Values from experiment

formula	density (experimental) [g/cm³]
Cu2Al2(AsO4)2(OH)4(H2O) (luetheite)	4.28
Cd (initial density of shock-test samples)	8.64